Experimental results

As measured, KAu(CN)2 (for Au) is found to have a quadrupole splitting of 10.1 mm/s.

As measured, SnS (for Sn, 78 K) is found to have a quadrupole splitting of 0.91 mm/s.

As measured, BaFe10Mn2O19 (powder, hexaferrite, 12k site, component 2, magnetic sextet, for Fe, 300 K) is found to have a quadrupole splitting of 0.39 mm/s.

Ca0.5La0.5FeO2.618 (powder, perovskite, octahedral Fe2+, S=0, for Fe) was studied experimentally, and its quadrupole splitting equals 0.812 mm/s.

As measured, EuMnO3 (for Eu, 77.9 K) is found to have a quadrupole splitting of 5.67 mm/s.

As measured, FeC0.082 (Fm-3m, austenite, Fe with one nearest C (random-model fit), for Fe) is found to have a quadrupole splitting of 0.67 mm/s.

As measured, N2H6FeF5 (powder, for Fe, 400 K) is found to have a quadrupole splitting of 0.431 mm/s.

Y2BaZnO5 (powder, dilute Fe dopant, signal of 51% area, for Fe) was studied experimentally, and its quadrupole splitting equals 0.85 mm/s.

Fe3Al2Si3O12 (Ia-3d, almandine (garnet), Fe2+ at dodecahedral 24c site, approximate value, for Fe, 298 K) was studied experimentally, and its quadrupole splitting equals 3.5 mm/s.

As measured, Fe2F5(H2O)2 (Fe2+ site, for Fe, 295 K) is found to have a quadrupole splitting of 2.44 mm/s.

Fe2SiO4 (fayalite, Fe2+ M2 site, slag in geopolymer, for Fe) was studied experimentally, and its quadrupole splitting equals 2.91 mm/s.

As measured, XeF4 (solid, for Xe, 4.2 K) is found to have a quadrupole splitting of 41.04 mm/s.